Reported measurements

[measured] Ca2Al2FeSi3O12(OH) (epidote, derived from phase equilibrium experiments, 298 K): formation enthalpy = -6458.4 kJ/mol
[measured] BaCO3 (α, witherite, 298 K): formation enthalpy = -1216 kJ/mol
[measured] Na2Se (cubic, 298 K): formation enthalpy = -343 kJ/mol
[measured] Li2O2 (298 K): formation enthalpy = -636 kJ/mol
[measured] MnO (Fm-3m, manganosite, 298 K): formation enthalpy = -385.22 kJ/mol
[measured] ZnSO4(H2O)7 (rhombic, 298 K): formation enthalpy = -3078.6 kJ/mol
[measured] LiH (298 K): formation enthalpy = -90.37 kJ/mol
[measured] SrCO3 (strontianite, 298.15 K): formation enthalpy = -1218.7 kJ/mol